Ag (>99.98% pure, 83 K) | measured | thermal conductivity 425.66 W/(m K)
CaSO4 (anhydrite, along c, 298 K) | measured | thermal conductivity 5.9 W/(m K)
Pt (Fm-3m, fcc, 293 K) | measured | thermal conductivity 68.9 W/(m K)
ZnSb (99.9999% pure initial material, 80 K) | measured | thermal conductivity 11.5 W/(m K)
PbTe (bulk) | measured | thermal conductivity 2.13 W/(m K)
C (Fd-3m, diamond, type IIb, 300 K) | measured | thermal conductivity 1360 W/(m K)
SiC (pure, 1200 K) | measured | thermal conductivity 90 W/(m K)
Au (fcc, 293 K) | measured | thermal conductivity 312 W/(m K)
Cu0.58Ni0.42 (273 K) | measured | thermal conductivity 21.5 W/(m K)
Ni0.792Fe0.208 (composition read as wt%, 293 K) | measured | thermal conductivity 33 W/(m K)
Al2O3 (ceramic, 99.5% purity, 533 K) | measured | thermal conductivity 20.8 W/(m K)
BaAl2Si2O8 (celsian, 773 K) | measured | thermal conductivity 3.1 W/(m K)
W (673 K) | measured | thermal conductivity 130 W/(m K)
Bi2S3 (Pnma, polycrystal, orthorhombic, lattice part, doped with 0.5 wt% SnCl4, contains nanoscale pores, 298 K) | measured | thermal conductivity 0.88 W/(m K)
Al2O3 (polycrystal, 400 K) | measured | thermal conductivity 26.5 W/(m K)
Al (99.99% purity, 293 K) | measured | thermal conductivity 238 W/(m K)